composition, source, standard entropy [J/(mol K)]
"NaHF2 (trigonal, 298 K)", experimental, 91
"Pr (α, 298 K)", experimental, 73.2
"EuCl3 (hexagonal, 298 K)", experimental, 144.1
K4Fe(CN)6(H2O)3 (298 K), experimental, 599.7